## InSb (for Pb, 773 K)
Lab-measured results
diffusion coefficient: 2.7e-15 cm²/s

## C (Fd-3m, diamond, effective, trap-limited, deuterium from RF plasma, 3e20 cm-3 boron, homoepitaxial, for H, 563 K)
Lab-measured results
diffusion coefficient: 1.6e-15 cm²/s

## Fe (α, for O, 1023 K)
Lab-measured results
diffusion coefficient: 7e-07 cm²/s

## Au (at 0.90 of melting temperature, for Au)
Lab-measured results
diffusion coefficient: 2e-09 cm²/s